| Material | Band gap (eV) |
|---|---|
| NaSn0.5Fe0.5S2 | 1.5 |
| Na2Ga2SiS6 | 3.93 |